Laboratory data

According to lab measurements, Nb2O5 (α, at 1 atm O2, for O, 1123 to 1473 K) has a diffusion prefactor D0 of 0.012 cm²/s.